- MgAl2O4 (spinel, mean specific gravity of gem material): density (lab-measured) 3.6 g/cm³
- WSBr4 (P21/c, X-ray density): density (lab-measured) 5.1 g/cm³
- Na2SO4(H2O)10: density (lab-measured) 1.5 g/cm³
- Sr(ClO3)2 (specific gravity): density (lab-measured) 3.2 g/cm³
- Ru (printed as specific gravity): density (lab-measured) 12 g/cm³
- Ca5Ga2N4 (orthorhombic): density (lab-measured) 3.4 g/cm³
- (NH4)4ThF8 (P-1, calculated from X-ray cell): density (lab-measured) 3.1 g/cm³
- Na2SO4: density (lab-measured) 2.7 g/cm³
- BaSi2O5 (Eu-doped): density (lab-measured) 3.7 g/cm³
- ZnMoTeO6 (orthorhombic, directly measured, not from cell): density (lab-measured) 5.3 g/cm³
- SrSO4 (Pnma, celestite, calculated from X-ray cell): density (lab-measured) 4 g/cm³
- Na2B4O7(H2O)10 (borax, printed as specific gravity): density (lab-measured) 1.7 g/cm³